Measured properties

Q: What magnetic anisotropy constant has been measured for FePt3 (film, chemically disordered, uniaxial Ku, disordered by ion irradiation)?
A: 0.006 MJ/m³.

Q: What magnetic anisotropy constant has been measured for Fe0.513Co0.097Ni0.390 (K1; composition converted from mass %, 293 K)?
A: 0.0061 MJ/m³.

Task: give the experimental result for MnFe2O4 (spinel, K1, 290 K).
Answer: magnetic anisotropy constant -0.00407 MJ/m³

Q: What magnetic anisotropy constant has been measured for Fe (bcc, 298 K)?
A: 0.048 MJ/m³.

Q: What magnetic anisotropy constant has been measured for Mn0.747Fe2.241O4 (290 K)?
A: 0.00049 MJ/m³.

Q: What magnetic anisotropy constant has been measured for BaMn2Fe16O27 (W-type hexaferrite)?
A: 0.19 MJ/m³.

Q: What magnetic anisotropy constant has been measured for LaCo5 (uniaxial K1)?
A: 5.9 MJ/m³.

Task: give the experimental result for Fe0.940Si0.060 (K1; 3.1 wt% Si, 300 K).
Answer: magnetic anisotropy constant 0.0365 MJ/m³

Task: give the experimental result for Co0.9896Fe0.0104 (P63/mmc, double hcp (ABAC), Ku1, uniaxial, in 32 kOe field, 4.2 K).
Answer: magnetic anisotropy constant -1.02 MJ/m³

Q: What magnetic anisotropy constant has been measured for Gd0.31(Fe0.38Co0.62)0.69 (amorphous, film, uniaxial Ku, positive for perpendicular easy axis, evaporated film, 298 K)?
A: -0.008 MJ/m³.

Q: What magnetic anisotropy constant has been measured for Co0.25Mn0.75Fe2O4 (291 K)?
A: 0.0116 MJ/m³.

Task: give the experimental result for CrO2 (c axis is the easy axis).
Answer: magnetic anisotropy constant 0.025 MJ/m³

Q: What magnetic anisotropy constant has been measured for La0.7Sr0.3MnO3 (perovskite)?
A: -0.002 MJ/m³.

Task: give the experimental result for U3As4 (K1 only, K2 is much larger).
Answer: magnetic anisotropy constant 0.27 MJ/m³

Q: What magnetic anisotropy constant has been measured for Fe3O4 (123 K)?
A: 0.002 MJ/m³.

Task: give the experimental result for Ni49.2Mn29.6Ga21.2 (5M martensite, uniaxial Ku).
Answer: magnetic anisotropy constant 0.145 MJ/m³

Task: give the experimental result for Fe0.5Co0.5 (K1, 293 K).
Answer: magnetic anisotropy constant -0.0068 MJ/m³

Task: give the experimental result for CuFe2O4 (cubic, K1, 298 K).
Answer: magnetic anisotropy constant -0.0063 MJ/m³

Task: give the experimental result for CoFe2O4 (295 K).
Answer: magnetic anisotropy constant 0.38 MJ/m³

Q: What magnetic anisotropy constant has been measured for NiFe2O4 (Fd-3m, spinel, 300 K)?
A: -0.0069 MJ/m³.

Q: What magnetic anisotropy constant has been measured for Zn0.16Fe2.84O4 (90 K)?
A: -0.0159 MJ/m³.

Task: give the experimental result for MgFe2O4 (spinel, 293 K).
Answer: magnetic anisotropy constant -0.0039 MJ/m³

Q: What magnetic anisotropy constant has been measured for Fe0.31Co0.25Ni0.44 (K1, Perminvar composition, converted from weight percent)?
A: -0.0002 MJ/m³.

Task: give the experimental result for MnFe2O4 (K1, 4.35 K).
Answer: magnetic anisotropy constant -0.025 MJ/m³

Task: give the experimental result for Gd2Fe14B (P42/mnm, 300 K).
Answer: magnetic anisotropy constant 1 MJ/m³

Task: give the experimental result for (MnO)57(Fe2O3)43 (300 K).
Answer: magnetic anisotropy constant -0.00147 MJ/m³

Task: give the experimental result for Fe2.32Ti0.68O4 (Fd-3m, spinel, K1, 298 K).
Answer: magnetic anisotropy constant 0.0018 MJ/m³

Task: give the experimental result for SrFe12O19 (P63/mmc, magnetoplumbite, 298 K).
Answer: magnetic anisotropy constant 0.37 MJ/m³

Task: give the experimental result for CuFe2O4 (288 K).
Answer: magnetic anisotropy constant -0.0063 MJ/m³

Task: give the experimental result for Ni0.802Fe0.168W0.031 (W-Permalloy, converted from wt.%).
Answer: magnetic anisotropy constant 3e-05 MJ/m³

Q: What magnetic anisotropy constant has been measured for Fe0.5Co0.5 (disordered, 298 K)?
A: -0.015 MJ/m³.

Q: What magnetic anisotropy constant has been measured for Mn0.31Zn0.39Fe2.3O4 (295 K)?
A: -0.0002 MJ/m³.